Measured properties

| composition | density [g/cm³], lab-measured |
|---|---|
| AgBi3S5 (C2/m, pavonite, calculated from X-ray cell) | 6.8 |
| Pb (0 K) | 11.599 |
| SiC (ceramic, commercial armor grade SiC-N) | 3.2 |
| ThB4 (P4/mbm, UB4 type, X-ray density) | 8.45 |
| KI (273 K) | 3.1265 |
| SeCl4 (298 K) | 2.6 |
| NaNO3 (hexagonal, 298 K) | 2.26 |
| PdGeS3 (monoclinic, X-ray density) | 4.298 |
| Al2O3 (ceramic, 99.5% Al2O3 ceramic) | 3.9 |
| HPb4Cu4Si4O12(HCO3)4(OH)4Cl (I4/m, ashburtonite, from X-ray cell) | 4.69 |
| Si (amorphous, film, sputtered, unhydrogenated) | 2.29 |
| Ca2Al2SiO2(OH)10(H2O)2.25 (R-3m, strätlingite, measured specific gravity) | 1.9 |
| La2O2S (hexagonal) | 5.75 |
| PdS2 (Pbca) | 4.91 |
| SnO2 (P42/mnm, cassiterite, specific gravity, natural mineral) | 6.95 |
| HgI2 (α) | 6.28 |
| MnPbMn6O14 (coronadite, natural mineral, specific gravity) | 5.44 |
| Sm6CoGe2S14 (hexagonal, X-ray density from lattice parameters) | 5.222 |
| NH3OHAl(SO4)2(H2O)12 (alum) | 1.672 |
| CuCr2Se4 (Fd-3m, ceramic, spinel) | 5.818 |
| Cu2(PO4)(OH) (Pnnm, libethenite, specific gravity of natural mineral) | 3.97 |
| Er (hcp) | 9.045 |
| KCl (initial density of shock-compression sample) | 1.98 |
| TlCl1.17Br0.83 (P212121) | 5.45 |